Values from experiment

As measured, K2Cr2O7 (I, triclinic, to III, 373 K) is found to have a transition pressure of 33 kbar.

CaO (B1, to B2 structure, approximate) was studied experimentally, and its transition pressure equals 600 kbar.

InP (approximate, 298 K) was studied experimentally, and its transition pressure equals 100 kbar.

SmS (semiconducting, to intermediate valence phase, 60 K) was studied experimentally, and its transition pressure equals 11 kbar.